Measured properties

K2GeF6 (P-3m1) by measurement -> unit cell a = 5.62 Å, c = 4.65 Å
LaCl3(H2O)7 (pseudomonoclinic A-centred cell, Z=4, 298 K) by measurement -> unit cell c = 12.17 Å
Ce4Si3S12 (rhombohedral) by measurement -> unit cell a = 19.14 Å, c = 7.95 Å
LiI(H2O)3 by measurement -> unit cell a = 7.47 Å, c = 5.46 Å